ZnSiP2 (I-42d, chalcopyrite, along c, 298 K) | measured | linear thermal expansion coefficient 1.5 10⁻⁶/K
NbC0.49 (hexagonal, 298 to 1273 K) | measured | linear thermal expansion coefficient 7.72 10⁻⁶/K
CaCO3 (Pnma, aragonite, principal axis 1) | measured | linear thermal expansion coefficient 10 10⁻⁶/K
Si (high-resistivity) | measured | linear thermal expansion coefficient 2.6 10⁻⁶/K
Be (polycrystal, I-70A grade, slight BeO content) | measured | linear thermal expansion coefficient 11.3 10⁻⁶/K
Zr (P63/mmc, hcp, in the basal plane) | measured | linear thermal expansion coefficient 5.64 10⁻⁶/K
Pb (Fm-3m, fcc, mean value) | measured | linear thermal expansion coefficient 28.7 10⁻⁶/K
Mg (polycrystal, extruded, >99.9% purity) | measured | linear thermal expansion coefficient 28.4 10⁻⁶/K
Sr1.6Sm0.4MgMoO6 (perovskite, oxygen-deficient, in N2, 573 to 1273 K) | measured | linear thermal expansion coefficient 13.5 10⁻⁶/K
Al2O3 (ceramic, hot pressed) | measured | linear thermal expansion coefficient 8.1 10⁻⁶/K
Cr2(MoO4)3 (orthorhombic Sc2(WO4)3 type, along b, 693 to 1023 K) | measured | linear thermal expansion coefficient 6.26 10⁻⁶/K
MgAl2O4 (Fd-3m, spinel, 2000 K) | measured | linear thermal expansion coefficient 11.7 10⁻⁶/K
SiO2 (P42/mnm, stishovite, along a, 291 to 773 K) | measured | linear thermal expansion coefficient 8 10⁻⁶/K
MoSi2 (ceramic, mean up to the upper temperature) | measured | linear thermal expansion coefficient 9 10⁻⁶/K
NH4H2AsO4 (KDP type, mean over the temperature range investigated, along c) | measured | linear thermal expansion coefficient 1 10⁻⁶/K
CaGdAlO4 (I4/mmm, along a) | measured | linear thermal expansion coefficient 10 10⁻⁶/K
AlN (polycrystal, hexagonal, 1600 K) | measured | linear thermal expansion coefficient 6.5 10⁻⁶/K
Ag (fcc, room temperature or 0-100 C mean) | measured | linear thermal expansion coefficient 18.8 10⁻⁶/K
Al2O3 (trigonal, along c, 293 to 1073 K) | measured | linear thermal expansion coefficient 8.8 10⁻⁶/K
GaAs (F-43m, zincblende, 298 K) | measured | linear thermal expansion coefficient 6.63 10⁻⁶/K
CuTa2O6 (Pmmm, orthorhombic, 773 to 1273 K) | measured | linear thermal expansion coefficient 8 10⁻⁶/K
Re (P63/mmc, hcp, average over directions) | measured | linear thermal expansion coefficient 6.6 10⁻⁶/K
GaAs (300 K) | measured | linear thermal expansion coefficient 5.4 10⁻⁶/K
Ni (usual literature value, approximate, 373 K) | measured | linear thermal expansion coefficient 14 10⁻⁶/K
MoSi2 (ceramic, mean up to 1000 C) | measured | linear thermal expansion coefficient 8.5 10⁻⁶/K
SiC (α) | measured | linear thermal expansion coefficient 3.4 10⁻⁶/K
ThO2 (cubic) | measured | linear thermal expansion coefficient 9.54 10⁻⁶/K
MgSiO3 (enstatite (orthorhombic), 573 to 973 K) | measured | linear thermal expansion coefficient 12 10⁻⁶/K
H2O (P63/mmc, ice I (hexagonal), 273 K) | measured | linear thermal expansion coefficient 58.9 10⁻⁶/K
Fe2O3 (R-3c, hematite, in the basal plane, 313 K) | measured | linear thermal expansion coefficient 8.36 10⁻⁶/K
TaC (ceramic, mean up to the stated temperature) | measured | linear thermal expansion coefficient 8.4 10⁻⁶/K
Al2O3 (R-3c, ceramic, α (corundum), 99% Al2O3 ceramic) | measured | linear thermal expansion coefficient 8.1 10⁻⁶/K